Measured properties

Researchers measured Ge (electronically intrinsic, for Ge, 702 to 1177 K) and found that its activation energy of diffusion is 3.13 eV.
Researchers measured Al (chemical diffusion, 1.1-16.4 at.% Zn alloys, for Zn) and found that its activation energy of diffusion is 1.1188 eV.
Researchers measured GaSb (for Ga) and found that its activation energy of diffusion is 3.15 eV.
Researchers measured ZnS (for Cu, 673 to 1073 K) and found that its activation energy of diffusion is 1.04 eV.